Laboratory data

formula	unit cell (lab-measured)
Mn2.7Co0.3GaC (Pm-3m, ceramic, cubic perovskite)	a = 3.88 Å
CrP (MnP type (B31), Pbnm setting)	b = 5.366 Å, c = 3.13 Å
Dy6WO12 (cubic)	a = 10.64 Å
Sr3SnO (Pm-3m, perovskite type)	a = 5.12 Å
NH4Sn2F5 (orthorhombic)	a = 13.33 Å, b = 10.233 Å, c = 7.661 Å
CoAsS (cobaltite (C2))	a = 5.61 Å
Mn5Si3 (P63/mcm, D8_8)	a = 6.912 Å, c = 4.812 Å
Ba7Nb3.65Cr0.35MoO20.175 (P-3m1, powder, 7H polytype, 298 K)	a = 5.857 Å, c = 16.549 Å
Cu3Sn (orthorhombic long-period superstructure)	c = 4.34 Å
Mn3(PO4)2(H2O)7 (switzerite)	a = 8.528 Å, b = 13.166 Å, c = 11.812 Å
La8Al13Sn3 (P6/mmm, powder, Ce8Al13Sn3 type)	a = 4.492 Å, c = 4.383 Å
Ti2CdC (P63/mmc, H phase (Cr2AlC type))	c = 14.41 Å
CsZnPO4 (form II, Pn21a setting, 553 K)	a = 9.246 Å, b = 5.468 Å, c = 9.359 Å
Mn3As2O6	a = 13.47 Å, c = 8.74 Å
Fe2O3 (hematite (alpha))	a = 5.034 Å, c = 13.749 Å
Rb2NaHoCl6 (tetragonal elpasolite)	a = 10.562 Å, c = 10.625 Å
VNb4Se8 (P63/mmc, powder, Co1/4NbSe2 type)	c = 12.66 Å
Cd10(AsO4)6Cl2 (P63/m, apatite)	a = 10.04 Å, c = 6.51 Å
K2CeSi6O15 (I2/b setting, unique axis c, gamma 90.15 deg)	a = 13.058 Å, b = 11.854 Å, c = 8.698 Å
CaAl2Si3O10(H2O)3 (scolecite, orthorhombic cell)	c = 6.6 Å
NPCl2 (poly(phosphonitrile chloride), orthorhombic, fiber axis)	b = 4.92 Å
CoRh2S4 (Fd-3m, spinel)	a = 9.74 Å
Ce2Ni22C3 (orthorhombic)	a = 11.384 Å, b = 15.024 Å, c = 14.671 Å
CdS (P63mc, wurtzite)	a = 4.13 Å, c = 6.69 Å